{"formula": "USiSe (tetragonal)", "source": "measured", "density [g/cm³]": 8.98}
{"formula": "Mn5(SiO4)2(OH)2 (P21/c, alleghanyite, directly measured density)", "source": "measured", "density [g/cm³]": 4.02}
{"formula": "Mn (body-centred cubic)", "source": "measured", "density [g/cm³]": 7.43}
{"formula": "Rb10Zn4Sn4S17 (cubic, X-ray density)", "source": "measured", "density [g/cm³]": 3.356}
{"formula": "CdSnAs2 (I-42d, chalcopyrite)", "source": "measured", "density [g/cm³]": 5.72}
{"formula": "Mg3P2", "source": "measured", "density [g/cm³]": 2.05}
{"formula": "NH4H2AsO4 (298 K)", "source": "measured", "density [g/cm³]": 2.311}
{"formula": "MgS", "source": "measured", "density [g/cm³]": 2.68}
{"formula": "Y2S3", "source": "measured", "density [g/cm³]": 3.87}
{"formula": "C (graphite, pyrolytic)", "source": "measured", "density [g/cm³]": 2.3}
{"formula": "Ca5(PO4)3Cl (chlorapatite, synthetic)", "source": "measured", "density [g/cm³]": 3.17}
{"formula": "Cd2Hg2Br2S2 (orthorhombic, calculated from X-ray cell)", "source": "measured", "density [g/cm³]": 7.284}